Laboratory data

- MnCO3 (at 589 nm, rhodochrosite, greatest principal value): refractive index (experimental) 1.821
- NaCaB5O8(OH)2(H2O)3 (P21/c, at 589 nm, tuzlaite, least principal value): refractive index (experimental) 1.532